Table 5. Forbidden gap of some solids
Material	E_g (eV)
Ba4Ge3S9Cl2	2.91
KAgTeS3	2.4